Measured properties

According to lab measurements, Ga0.513In0.487P (film, PL peak energy, partially ordered, grown on (001) GaAs, composition from Raman, photoluminescence peak, 298 K) has a band gap of 1.8 eV. In the laboratory, OsP4 (powder, h (high-temperature modification), thermal gap, twice the resistivity activation energy, resistivity vs temperature, 450 to 500 K) shows a band gap of 0.6 eV.